Values from experiment

Task: give the experimental result for Ba (atomisation enthalpy).
Answer: cohesive energy 176 kJ/mol